Measured properties

| composition | unit cell, experimental |
|---|---|
| NaFeO2 (powder, β-NaFeO2 type) | a = 5.673 Å, b = 5.385 Å, c = 7.144 Å |
| Ca1.5PMo12O40(H2O)29 (Fd-3m, cubic, structure type B) | a = 23.11 Å |
| Cs2MoO2Cl4 (Fm-3m, K2PtCl6 type) | a = 10.11 Å |
| CoZn13 (ζ) | a = 13.306 Å, b = 7.535 Å, c = 4.992 Å |
| CoAsS (cobaltite, low-temperature ordered form) | a = 5.582 Å, b = 5.582 Å, c = 5.582 Å |
| EuPtSb (distorted Ni2In type) | a = 7.581 Å, b = 4.642 Å, c = 7.893 Å |
| SrRuO3 (polycrystal, orthorhombic, 298 K) | a = 5.574 Å, b = 7.859 Å, c = 5.541 Å |
| AgHgAsS3 (laffittite) | a = 7.732 Å, b = 11.285 Å, c = 6.643 Å |
| Mg2SiO4 (forsterite, Pbnm setting) | a = 4.76 Å, b = 10.21 Å, c = 5.99 Å |
| Be12Cr (I4/mmm, D2b) | a = 7.238 Å, c = 4.174 Å |
| BaOs4Sb12 (Im-3, filled skutterudite) | a = 9.34 Å |
| Sr6Sb6S17 | b = 15.35 Å |
| Co (Fm-3m, β, fcc, in vacuo) | a = 3.548 Å |
| NbO | a = 4.203 Å |
| SrHgSnS4 (orthorhombic) | a = 10.407 Å, b = 10.487 Å, c = 6.558 Å |
| CsC8 (KC8 type) | a = 4.94 Å |
| GaSe (hexagonal, 298 K) | a = 3.74 Å, c = 15.92 Å |
| HfC (film, C/Hf ratio 0.9-1.0) | a = 4.64 Å |
| TiSe2 (hexagonal) | a = 3.53 Å |
| Cu2Pd3Se4 (jaguéite, monoclinic) | a = 5.672 Å, b = 9.91 Å, c = 6.264 Å |
| NbSeTe (P63/mmc, 2Ha-NbS2 type) | a = 3.568 Å, c = 13.053 Å |
| NiO (Li2O-doped NiO context) | a = 4.176 Å |
| NiSO4(H2O)6 (nickel-hexahydrite) | a = 9.895 Å, b = 7.241 Å, c = 24.188 Å |
| NaIn0.2Sc0.8Si2O6 (clinopyroxene) | a = 9.852 Å, b = 9.07 Å, c = 5.352 Å |